Ca2P2O7(H2O)2 | experimental | density 2.51 g/cm³
KH2PO4 (I-42d, tetragonal) | experimental | density 2.3325 g/cm³
KCa4B22O32(OH)10Cl(H2O)4 (P1, volkovskite, from cell) | experimental | density 2.28 g/cm³
CaSO4(H2O)2 (gypsum, specific gravity 60/60 F, 289 K) | experimental | density 2.32 g/cm³
Ca2Fe(PO4)2(H2O)4 (anapaite, specific gravity of mineral) | experimental | density 2.83 g/cm³
MoSi2 (theoretical (full) density) | experimental | density 6.3 g/cm³
Ag (native silver) | experimental | density 10.5 g/cm³
Co (P63/mmc, ε, hcp, 293 K) | experimental | density 8.93 g/cm³
As40S30Se30 (amorphous) | experimental | density 3.92 g/cm³
Ca60Al40 (amorphous, metallic glass) | experimental | density 1.96 g/cm³
Fe3O4 (Fd-3m, magnetite, specific gravity of mineral, 298 K) | experimental | density 5.175 g/cm³
Mn(OH)2 (pyrochroite, specific gravity, natural mineral, 298 K) | experimental | density 3.258 g/cm³
AgBr (298 K) | experimental | density 6.48 g/cm³
Tc3Si | experimental | density 9.822 g/cm³
NaAlSi3O8 (albite, specific gravity of mineral) | experimental | density 2.61 g/cm³
YbF2 (Fm-3m, cubic) | experimental | density 7.985 g/cm³
Ag3AsS3 (proustite, natural mineral, specific gravity) | experimental | density 5.57 g/cm³
Zn2SiO4 (willemite, specific gravity of gem mineral) | experimental | density 4 g/cm³
Mg2Si | experimental | density 1.9 g/cm³
RuSi | experimental | density 8.246 g/cm³
TaSi2 (P6222, CrSi2 type (C40)) | experimental | density 9.072 g/cm³
TlBr (240 K) | experimental | density 7.54 g/cm³
NOBF4 (298 K) | experimental | density 2.185 g/cm³
YbIn2Te4 (hexagonal) | experimental | density 6.6 g/cm³
Al2O3 (δ) | experimental | density 3.6 g/cm³
AlN (P63mc, wurtzite) | experimental | density 3.235 g/cm³
Na4Li5(BO3)3 (C2/c, directly measured density) | experimental | density 2.37 g/cm³
Na (bcc, 293 K) | experimental | density 0.966 g/cm³
Ag8GeS6 (α, orthorhombic, calculated from lattice parameters) | experimental | density 6.25 g/cm³
Zn(OH)2 (P212121, orthorhombic) | experimental | density 3.082 g/cm³
Bi0.95Tb0.05FeO3 (ceramic, X-ray density, nominal composition, minor impurity phases present) | experimental | density 8.35 g/cm³
Tl2O3 (cubic) | experimental | density 10.19 g/cm³